Experiments find that SrC2 (Fm-3m, cubic high-temperature form) has a density of 3 g/cm³.
Experiment gives SiO2 (P3121, α-quartz, 298 K) a density of 2.6 g/cm³.
Experiments find that Ag3AsS3 (proustite, natural mineral, typical average) has a density of 5.5 g/cm³.
Experiment gives Cs6Mo24S26 (R-3, X-ray density from lattice parameters) a density of 5.1 g/cm³.
Experiments find that FeAl2(SO4)4(H2O)22 (halotrichite, monoclinic) has a density of 1.9 g/cm³.
Experiment gives Pd (fcc) a density of 12 g/cm³.
Experiments find that Yb5S(SiO4)3 (calculated from X-ray cell) has a density of 7.3 g/cm³.
Experiments find that Ag3I(NO3)2 (P212121, directly measured density, not X-ray) has a density of 5 g/cm³.
Experiments find that LiMnO4(H2O)3 (P63mc) has a density of 2.1 g/cm³.
Experiment gives Ni(IO3)2 (green, 298 K) a density of 4.6 g/cm³.
Experiments find that Mo3P (tetragonal) has a density of 9.1 g/cm³.
Experiment gives ZrSiO4 (zircon, blue and colorless gem) a density of 4.7 g/cm³.
Experiments find that BN (polycrystal, pyrolytic BN, zero porosity) has a density of 2.2 g/cm³.
Experiments find that CaH2 (298 K) has a density of 1.9 g/cm³.
Experiment gives CuEr3.33Pb1.5Se7 (monoclinic) a density of 7.4 g/cm³.
Experiments find that Cu1.4Mo6Se8 (rhombohedral Chevrel phase) has a density of 7 g/cm³.
Experiment gives PbO a density of 9.1 g/cm³.
Experiments find that CaI2 (hexagonal, 298 K) has a density of 4 g/cm³.
Experiment gives CaHAsO4 (P-1, weilite) a density of 3.5 g/cm³.
Experiments find that Cu (hard-drawn conductor wire) has a density of 8.9 g/cm³.
Experiments find that CsTiOAsO4 has a density of 4.5 g/cm³.
Experiment gives ZnS (multispectral-grade CVD, 298 K) a density of 4.1 g/cm³.
Experiment gives XeF6 (II (orthorhombic)) a density of 3.7 g/cm³.
Experiments find that (NH4)3B15O20(OH)8(H2O)4 (C2/c, ammonioborite) has a density of 1.8 g/cm³.
Experiment gives Ca3Cr2Si3O12 (Ia-3d, garnet) a density of 3.9 g/cm³.
Experiments find that TiFe2O4 (Fd-3m, ulvospinel) has a density of 4.9 g/cm³.
Experiment gives UO2Cl2 (orthorhombic) a density of 5.4 g/cm³.
Experiment gives CaO (relative to water at 25 C, possible slight surface hydration) a density of 3.3 g/cm³.
Experiment gives Er3Ge1.5S7 (hexagonal) a density of 5.9 g/cm³.
Experiment gives Eu (298 K) a density of 5.3 g/cm³.
Experiments find that Pb(Sc0.5Ta0.5)O3 (perovskite-type) has a density of 9.1 g/cm³.
Experiments find that (NH4)2PdCl6 (cubic, 298 K) has a density of 2.4 g/cm³.